Experimental results

compound	density (measured) [g/cm³]
La (listed as specific gravity)	6.2
Ca3Al2Si3O12 (Ia-3d, garnet, 298 K)	3.6
S (given as specific gravity)	2.1
Sn (beta)	7.2
Pb3(CO3)2(OH)2 (hexagonal, 298 K)	6.7
FeSO4(H2O)5 (siderotilate, triclinic)	2.2
Cu (fcc)	8.9
SiO2 (amorphous, film, deposited film densified at 600-1000 C)	2.2